Laboratory data

Ni (purity at least 99.9%, 1200 K) by measurement -> thermal conductivity 0.761 W/(cm K)
Lu (provisional value, along c, 298.2 K) by measurement -> thermal conductivity 0.232 W/(cm K)
Y3Fe5O12 (garnet, 70 K) by measurement -> thermal conductivity 0.41 W/(cm K)
W (99.99+% pure, recommended value, 70 K) by measurement -> thermal conductivity 2.76 W/(cm K)
Al6Si2O13 (mullite, 362.3 K) by measurement -> thermal conductivity 0.0301 W/(cm K)
Ge (300 K) by measurement -> thermal conductivity 0.589 W/(cm K)
KBr0.49Cl0.51 (13.61 K) by measurement -> thermal conductivity 0.133 W/(cm K)
Be3Al2Si6O18 (P6/mcc, beryl, aquamarine variety, along c, 414.9 K) by measurement -> thermal conductivity 0.0536 W/(cm K)
AlN (P63mc, wurtzite) by measurement -> thermal conductivity 3.4 W/(cm K)
Ca0.034Ba0.966TiO3 (specimen density 5.8 g/cm3, 416.2 K) by measurement -> thermal conductivity 0.0325 W/(cm K)
Ta (purity at least 99.9%, 70 K) by measurement -> thermal conductivity 0.616 W/(cm K)
Ag (76 K) by measurement -> thermal conductivity 5.2 W/(cm K)
Y3Al5O12 (Nd-doped, 1.4e20 Nd per cm3, 197 K) by measurement -> thermal conductivity 0.216 W/(cm K)
Cr (highly purified specimen, 100 K) by measurement -> thermal conductivity 1.59 W/(cm K)
CaF2 (318.7 K) by measurement -> thermal conductivity 0.0912 W/(cm K)
Au (low-temperature maximum of pure metal, 10 K) by measurement -> thermal conductivity 28.2 W/(cm K)
P (polycrystal, black, 273.2 K) by measurement -> thermal conductivity 0.132 W/(cm K)
Ca0.034Ba0.966TiO3 (sample density 5.8 g/cm3, 350.7 K) by measurement -> thermal conductivity 0.036 W/(cm K)
PbTe (lattice part, doped, 300 K) by measurement -> thermal conductivity 0.02 W/(cm K)
Ti (high-purity, 600 K) by measurement -> thermal conductivity 0.194 W/(cm K)
Cu (polycrystal, 573 K) by measurement -> thermal conductivity 3.77 W/(cm K)
WC (specimen found broken after test, 2375.4 K) by measurement -> thermal conductivity 0.498 W/(cm K)
SiC (6H, 300 K) by measurement -> thermal conductivity 4.9 W/(cm K)
Ti (high-purity specimen, 600 K) by measurement -> thermal conductivity 0.194 W/(cm K)